formula	diffusion coefficient (lab-measured) [cm²/s]
GaAs (at Zn concentration 8.5e19 cm-3, elemental Zn source, for Zn, 973 K)	2e-10
Ge (for Sb, 1073 K)	3.1e-11
Si (amorphous, film, hydrogenated a-Si:H, glow discharge deposited, for Fe, 623 K)	1e-17
Ti (P63/mmc, α, for C, 1009 K)	2e-09